Reported measurements

By experiment, one obtains for FeS (P63/mmc, powder, NiAs type, magnetic component, ball-milled 19 h, for Fe) a hyperfine field of 275.16 kOe.

By experiment, one obtains for Co (Fm-3m, fcc, dilute Fe solute in Co host, for Fe, 0 K) a hyperfine field of 330 kOe.